TaON (P21/c) is a semiconductor with a band gap of 2.4 eV. TiN has a band gap of 0 eV. It is a metal.